Measured properties

compound, source, bond length [Å]
"Os (close-packed hexagonal, for Os-Os, 298 K)", measured, 2.7
"Gd3Al5O12 (Ia-3d, garnet, octahedral site, for Al-O)", measured, 1.9
"CuCl (tetrahedral structure, zinc blende or wurtzite, for Cu-Cl)", measured, 2.3
"Li (bcc, for Li-Li)", measured, 3
"Gd18Co82 (amorphous, for Co-Co)", measured, 2.5
"FeS2 (marcasite, shorter of two Fe-S distances, for Fe-S)", measured, 2.2
"Cr(NH3)6MnF6 (six equal bonds, for Mn-F)", measured, 1.9
"CrS (monoclinic CrS type (mC8), shortest of three distances, for Cr-S)", measured, 2.4
"NiSO4(H2O)6 (water H2O(3), second H, for O-H)", measured, 0.96
"FeS (F-43m, zincblende, for Fe-S)", measured, 2.4
"UO2 (Fm-3m, fluorite, for U-O)", measured, 2.4
"Nd1.2Sr1.8Mn2O7 (polycrystal, apical Mn-O(1), shared between layers, for Mn-O, 298 K)", measured, 1.9